formula, source, superconducting temperature [K]
Th (zero field), experimental, 1.37
Bi2Y3, experimental, 2.25
Ti0.5Nb0.1Ta0.4 (approximate), experimental, 8.7
C1.55Th0.3Y0.7 (highest reported), experimental, 17.1
"HgBa2CuO4 (P4/mmm, tetragonal, oxygen-rich, O4+delta)", experimental, 98
HoNi2B2C (approximate; reenters normal state near 5 K), experimental, 9
TlBa1.5La0.5CuO5, experimental, 32
"HgBa2Ca4Cu5O12 (Hg-1245, ideal formula)", experimental, 108
"UPt3 (lower of two superconducting transitions, within superconducting state)", experimental, 0.51
"K3C60 (Fm-3m, fcc, approximate value)", experimental, 19
"HgBa2CaCu2O6 (highest reported, optimised composition and doping, nominal formula)", experimental, 128
"EuBa2Cu3O7 (ceramic, oxygen deficient, O7-delta)", experimental, 90
(Tl0.8Pb0.2)Sr2(Sr0.6Pr0.4)Cu2O7 (1212), experimental, 100
"LaMg2 (Fd-3m, C15)", experimental, 1.05
Dy2Ba4Cu7O15 (Cmmm), experimental, 60
"ThPb3 (Pm-3m, L1_2)", experimental, 5.5